Measured properties

[experimental] YBa2Cu3O7 (film, approximate, about 60 nm film on LaAlO3): superconducting temperature = 90 K
[experimental] YBa2Cu3O7 (film, oxygen content 7-δ, δ not stated; unirradiated epitaxial film): superconducting temperature = 90 K
[experimental] (PbSe)1.14(NbSe2)2 (misfit layer, bilayer NbSe2, 2H stacking): superconducting temperature = 3.64 K
[experimental] Er1.2Mo6S8 (upper end (onset) of transition range, zero pressure): superconducting temperature = 1.72 K
[experimental] HgBa2Ca2Cu3O8 (Hg-1223, almost optimally doped): superconducting temperature = 130 K
[experimental] Nb0.997N0.003 (Im-3m, A2): superconducting temperature = 9.12 K
[experimental] ScRu2 (P63/mmc, MgZn2 type): superconducting temperature = 2.24 K
[experimental] YBa2Cu3O7 (film, onset, PLD film grown at 872 C): superconducting temperature = 90.2 K
[experimental] Na2CsC60 (Pa-3): superconducting temperature = 11.6 K
[experimental] Al2Y: superconducting temperature = 0.35 K
[experimental] La(Ba0.5Ca0.5)2Cu3O7 (orthorhombic, oxygen content 7-x): superconducting temperature = 79 K
[experimental] W5SiB2 (I4/mcm, polycrystal, Mo5SiB2 type (T2)): superconducting temperature = 5.8 K
[experimental] AuIn2: superconducting temperature = 0.20448 K
[experimental] In (I4/mmm, A6): superconducting temperature = 3.408 K
[experimental] Be22Re (complex cubic): superconducting temperature = 9.65 K
[experimental] Ta (film, maximum reported for thin films): superconducting temperature = 4.51 K
[experimental] (V0.926La0.074)3Ga (Pm-3n, Cr3Si type): superconducting temperature = 7.8 K
[experimental] NbN (film, 5 nm thick sputtered film, highest Tc of composition series): superconducting temperature = 13.55 K
[experimental] Tl2Ba2Ca2Cu3O10 (2223, approximate, oxygen deficient): superconducting temperature = 116 K
[experimental] Tl2Ba2CuO6 (onset): superconducting temperature = 90 K
[experimental] Nd3Ba5Cu8O18 (Pmm2, maximum Tc): superconducting temperature = 95 K
[experimental] YBa2Cu3O7 (orthorhombic oxygen-deficient perovskite, zero resistance): superconducting temperature = 91 K
[experimental] Bi2Sr2CaCu2O8 (Bi-2212, nominal formula): superconducting temperature = 95 K
[experimental] TlBa2Ca2Cu3O9 (Tl-1223, Ag-sheathed tape, oxygen content 9+delta): superconducting temperature = 110 K